Measured properties

| formula | density [g/cm³], measured |
|---|---|
| KAlSi3O8 (orthoclase, natural mineral, typical value) | 2.56 |
| Al2Si2O5(OH)4 (Cc, dickite, calculated from X-ray cell) | 2.599 |
| Cu2SrGeSe4 (orthorhombic, from X-ray cell) | 5.279 |
| Ca3Al2Si3O12 (Ia-3d, grossular garnet, from specific gravity) | 3.59 |
| Al2O3 (average value, from specific gravity) | 4 |
| Tm(OH)3 | 6.28 |
| Bi (rhombohedral, native mineral, specific gravity) | 9.8 |
| Na2SO3(H2O)7 (monoclinic, 288 K) | 1.539 |